formula & method & melting point [°C] \\
\hline
UNi2 (incongruent, peritectic) & experiment & 985 \\
SrF2 & experiment & 1470 \\
InCl2 (orthorhombic) & experiment & 235 \\
Ta2O5 (α, tetragonal) & experiment & 1872 \\
Mo3Al8 (congruent, approximate) & experiment & 1575 \\
Bi & experiment & 270 \\
Li2MoO4 & experiment & 705 \\
Sm2O3 (freezing point) & experiment & 2269 \\
NaNH4HPO4(H2O)4 (melt decomposes) & experiment & 79 \\
N2H4(HNO3) (monoclinic) & experiment & 70 \\
Co2Si (α, incongruent) & experiment & 1320 \\
Rh & experiment & 1990 \\